Experimental results

As measured, SiC (ceramic, sintered, density 3.1 g/cm3) is found to have a Poisson's ratio of 0.24.

AlN was studied experimentally, and its Poisson's ratio equals 0.29.

Tc (P63/mmc, polycrystal, hcp, 78 K) was studied experimentally, and its Poisson's ratio equals 0.316.

CsPbCl3 (Pm-3m, cubic perovskite, Hill average of single-crystal constants, 323 K) was studied experimentally, and its Poisson's ratio equals 0.373.

Hf (P63/mmc, hcp, 298 K) was studied experimentally, and its Poisson's ratio equals 0.26.

Cu0.71Zn0.29 (polycrystal, 70-30 brass) was studied experimentally, and its Poisson's ratio equals 0.331.

Ba8Ni3.3Si42.7 (sample density 4.27 g/cm3, 298 K) was studied experimentally, and its Poisson's ratio equals 0.22.

Si (maximum value for (111)) was studied experimentally, and its Poisson's ratio equals 0.262.

As measured, B4C (ceramic, pressureless sintered, porosity below 2%, 22.5 mass% C (slight carbon excess)) is found to have a Poisson's ratio of 0.17.

Si (Fd-3m, diamond) was studied experimentally, and its Poisson's ratio equals 0.281.

Al (approximate, includes dilute alloys, 298 K) was studied experimentally, and its Poisson's ratio equals 0.35.

As measured, Si3N4 (ceramic, engineering ceramic) is found to have a Poisson's ratio of 0.27.

As measured, NiO (trigonal, Hill average from single-crystal constants, 296 K) is found to have a Poisson's ratio of 0.278.

As measured, ThO2 (ceramic, density 9.722 g/cm3) is found to have a Poisson's ratio of 0.275.

Fe (α, 298 K) was studied experimentally, and its Poisson's ratio equals 0.29.

As measured, SiC (ceramic, sintered and HIPed, Al sintering aid) is found to have a Poisson's ratio of 0.16.

As measured, SiC (approximate value) is found to have a Poisson's ratio of 0.19.

As measured, Ni (cubic, 298 K) is found to have a Poisson's ratio of 0.3098.

As measured, SiC (ceramic, hot-pressed, grade SiC-HPN) is found to have a Poisson's ratio of 0.155.

RbCl (polycrystal, cubic, polycrystalline average calculated from single-crystal elastic data, 293 K) was studied experimentally, and its Poisson's ratio equals 0.29.

As2S3 (amorphous) was studied experimentally, and its Poisson's ratio equals 0.31.

As measured, Al2O3 (ceramic, commercial grade AD-995, 298 K) is found to have a Poisson's ratio of 0.22.

Si (polycrystal) was studied experimentally, and its Poisson's ratio equals 0.23.

As measured, Be (isotropic) is found to have a Poisson's ratio of 0.05.